Laboratory data

Measurements on U0.80Pu0.20O2 (Fm-3m, ceramic, fluorite) yield a unit cell of a = 5.457 Å. Measurements on Cu2MnGeS4 yield a unit cell of a = 7.635 Å, b = 6.527 Å, c = 6.244 Å. By experiment, one obtains for TmAl3(BO3)4 (R32, huntite) a unit cell of a = 9.282 Å, c = 7.218 Å. By experiment, one obtains for NbFeSb (F-43m, half-Heusler) a unit cell of a = 5.95 Å. Measurements on IF7 (solid I, orthorhombic, 128 K) yield a unit cell of a = 8.74 Å, b = 8.87 Å, c = 6.14 Å. By experiment, one obtains for Na5Fe2CoF14 (chiolite-related tetragonal) a unit cell of a = 7.33 Å, c = 10.34 Å. By experiment, one obtains for Er2Tc2O7 (Fd-3m, pyrochlore) a unit cell of a = 10.194 Å. Measurements on Sc15C19 (tetragonal) yield a unit cell of a = 7.5 Å, c = 15 Å. Measurements on RhSe (P63/mmc, NiAs type, 298 K) yield a unit cell of a = 3.642 Å, c = 5.486 Å. Measurements on TiO2 (I41/amd, anatase) yield a unit cell of a = 3.8 Å, c = 9.5 Å. By experiment, one obtains for SrO2 (I4/mmm, C11 type) a unit cell of a = 3.56 Å, c = 6.56 Å. By experiment, one obtains for CeTe3 (NdTe3 type) a unit cell of b = 26 Å. Measurements on Na2GeSe3 (monoclinic, second modification) yield a unit cell of a = 7.097 Å, b = 16.068 Å, c = 6.073 Å. By experiment, one obtains for Dy (P63/mmc, hcp) a unit cell of a = 3.59 Å, c = 5.646 Å. Measurements on Pb4Sb6S13 (robinsonite, triclinic) yield a unit cell of a = 16.519 Å. Measurements on Co (Fm-3m, powder, fcc) yield a unit cell of a = 3.563 Å. By experiment, one obtains for Er3Ni6Al2 (Im-3m, Ce3Ni6Si2 type) a unit cell of a = 8.88 Å. By experiment, one obtains for VAl6 (hexagonal) a unit cell of a = 7.718 Å, c = 17.15 Å. By experiment, one obtains for IrF6 (powder, orthorhombic) a unit cell of a = 9.58 Å, b = 8.73 Å, c = 5.04 Å. By experiment, one obtains for La3Ba3Cu6O14 (tetragonal) a unit cell of a = 3.9 Å, c = 11.69 Å. By experiment, one obtains for Sr2.94Al3Eu0.06Si13O2N21 (monoclinic) a unit cell of a = 14.725 Å, b = 9.037 Å, c = 7.464 Å. By experiment, one obtains for PdSe (P42/m, B34) a unit cell of a = 6.73 Å, c = 6.91 Å. Measurements on CaHf4O9 (powder) yield a unit cell of a = 17.698 Å, b = 14.5 Å, c = 12.021 Å. Measurements on Eu(NO3)3(H2O)5 yield a unit cell of a = 10.638 Å, b = 9.568 Å, c = 6.704 Å.